Values from experiment

Q: What static permittivity has been measured for SiC (P63mc, 6H, from infrared, in the basal plane, 298 K)?
A: 9.66.

Q: What static permittivity has been measured for Mg2Hf5O12 (film, polycrystalline single-phase film)?
A: 22.

Q: What static permittivity has been measured for KNbO3 (unclamped, along a, 298 K)?
A: 150.

Task: give the experimental result for KH2PO4 (low frequency, unclamped, along c).
Answer: static permittivity 21

Task: give the experimental result for Bi0.70Ba0.30Fe0.65Ti0.325Zn0.025O3 (ceramic, perovskite, doped with 1 mol% MnO2).
Answer: static permittivity 650

Q: What static permittivity has been measured for Zn2Ti0.333Zr0.667O4 (β)?
A: 27.

Q: What static permittivity has been measured for KNbO3 (film, at 1 kHz, approximate, polycrystalline lossy film on TiN/MgO)?
A: 100.

Q: What static permittivity has been measured for SrCO3 (strontianite)?
A: 7.

Task: give the experimental result for TiO2 (P42/mnm, rutile, along c).
Answer: static permittivity 173

Q: What static permittivity has been measured for Ti2O3 (corundum, approximate)?
A: 45.

Task: give the experimental result for BeO (ceramic, density 2.88 g/cm3, at 10 kHz, 296 K).
Answer: static permittivity 6.6

Q: What static permittivity has been measured for Pb0.988(Ti0.48Zr0.52)0.976Nb0.024O3 (ceramic, poled, constant strain (clamped), along c)?
A: 830.